Measured properties

Researchers measured TeO2 (P41212, paratellurite, along a) and found that its static permittivity is 23.